| formula | plasma energy [eV], lab-measured |
|---|---|
| YBa2Cu3O7 (300 K) | 3.1 |